| compound | unit cell, measured |
|---|---|
| Ca2SnO4 | a = 5.75 Å, b = 9.7 Å, c = 3.27 Å |
| Tl8.0Sn2.0Te6 (tetragonal) | a = 8.84 Å, c = 13.05 Å |
| Sb2Te2Se (R-3m, tetradymite type) | a = 4.19 Å, c = 29.94 Å |
| Bi2Pb0.3Sr2Ca2Cu3O10.0984 (ceramic, Bi-2223, orthorhombic, nominal composition, sample 70% Bi-2223 with Bi-2212, sintered at 820 C) | a = 5.4 Å, b = 5.48 Å, c = 37.01 Å |
| Sn3Pb6Sb3FeS16 (potosiite, pseudo-tetragonal subcell, triclinic) | b = 5.84 Å |
| Fe3O4 (low-temperature monoclinic, below Verwey transition) | a = 11.89 Å, b = 11.85 Å, c = 16.77 Å |
| La2CuO4 (nonconventional Abma setting) | a = 5.41 Å, b = 5.37 Å, c = 13.15 Å |
| AmO (Fm-3m, NaCl type, 298 K) | a = 5.04 Å |
| PrCrTiO5 | a = 7.58 Å, b = 8.68 Å, c = 5.81 Å |
| Mg3Ce (probably Fe3Al type (D0_3), originally reported as B32 structure) | a = 7.43 Å |
| Tl0.5Pb0.5Sr2CuO5 (P4/mmm, tetragonal) | a = 3.74 Å, c = 9.02 Å |
| MnTiO3 (R-3, ilmenite, 298 K) | c = 14.28 Å |
| LiVPO4F (triclinic) | a = 5.31 Å, b = 7.5 Å, c = 5.17 Å |
| Nb1.9V0.1BN (solubility limit, x approximate) | a = 3.17 Å, b = 17.84 Å, c = 3.11 Å |
| OsSb2 (loellingite) | b = 6.69 Å |
| Ca2GeS4 (orthorhombic) | b = 8.19 Å |